Measured properties

compound	refractive index (experimental)
BeAl2O4 (at 700 nm, alexandrite, Cr-doped (alexandrite), along a)	1.7381
LiAlSi2O6 (at 589 nm, spodumene, mean of the principal indices)	1.67